Values from experiment

By experiment, one obtains for Al2O3 (ceramic, purity >96%) a thermal conductivity of 20 W/(m K).
By experiment, one obtains for Na0.89Ca0.11Al1.11Si2.89O8 (powder, oligoclase, bulk mineral average, from water-saturated powder) a thermal conductivity of 2 W/(m K).
By experiment, one obtains for LaAlO3 (ceramic, 673 K) a thermal conductivity of 2.6 W/(m K).
Measurements on KAlSi3O8 (orthoclase, bulk average, natural mineral, from water-saturated powder) yield a thermal conductivity of 2.3 W/(m K).
By experiment, one obtains for Al2O3 (bulk, 298 K) a thermal conductivity of 30 W/(m K).
By experiment, one obtains for Ba8Ga16Ge30 (Pm-3n, Type I clathrate, n-type, Czochralski-grown ingot, 300 K) a thermal conductivity of 1.8 W/(m K).
By experiment, one obtains for K (300 K) a thermal conductivity of 102 W/(m K).
Measurements on Ge (diamond, 300 K) yield a thermal conductivity of 60 W/(m K).
Measurements on Ta (solid at melting point, 3290 K) yield a thermal conductivity of 70 W/(m K).
By experiment, one obtains for BN (crystalline BN, perpendicular to deposition plane, along c, 100 K) a thermal conductivity of 2.5 W/(m K).
Measurements on PbS (natural, n(300 K) = 1.48e17 cm-3, 100 K) yield a thermal conductivity of 5.5 W/(m K).
By experiment, one obtains for Sn (white, 298 K) a thermal conductivity of 67 W/(m K).
By experiment, one obtains for Na2SO4(H2O)10 (solid) a thermal conductivity of 0.54 W/(m K).
By experiment, one obtains for La (polycrystal, 200 K) a thermal conductivity of 12 W/(m K).
Measurements on Ag3Pb100In3Te106 (total, minimum over the measured temperature range (about 300-873 K)) yield a thermal conductivity of 1.1 W/(m K).
By experiment, one obtains for SiO2 (amorphous, 1273 K) a thermal conductivity of 2.7 W/(m K).